Reported measurements

Researchers measured W (Im-3m, bcc) and found that its Poisson's ratio is 0.29.